SeO2 (weighted mean of three determinations, 298.15 K) by measurement -> formation enthalpy -225.39 kJ/mol
CaAl2Si4O12(H2O)2 (wairakite, 298.15 K) by measurement -> formation enthalpy -6608.9 kJ/mol